Researchers measured GaAs (double donor, +/++ if isolated antisite, for As antisite (EL2)) and found that its defect level above the valence band is 0.54 eV. When Si (enthalpy, for interstitial carbon-interstitial oxygen pair, 160 to 238 K) is measured, the defect level above the valence band is 0.339 eV.